{"formula": "LiAlSi4O10 (petalite, 298.15 K)", "source": "experimental", "formation enthalpy [kJ/mol]": -4886.5}
{"formula": "Se (amorphous, vitreous, 298 K)", "source": "experimental", "formation enthalpy [kJ/mol]": 5}
{"formula": "Sr(N3)2 (298 K)", "source": "experimental", "formation enthalpy [kJ/mol]": 7.2}
{"formula": "NaHg (298 K)", "source": "experimental", "formation enthalpy [kJ/mol]": -45.2}
{"formula": "NiF2", "source": "experimental", "formation enthalpy [kJ/mol]": -669}
{"formula": "SiC (F-43m, 3C)", "source": "experimental", "formation enthalpy [kJ/mol]": -64}
{"formula": "CoSi2", "source": "experimental", "formation enthalpy [kJ/mol]": -102.8}
{"formula": "K2HfCl6 (298 K)", "source": "experimental", "formation enthalpy [kJ/mol]": -1957}